Laboratory data

CuAlSnS4 (α, cubic) | experimental | unit cell a = 10.223 Å
CuV2O6(H2O)2 | experimental | unit cell a = 5.617 Å, b = 5.595 Å, c = 11.333 Å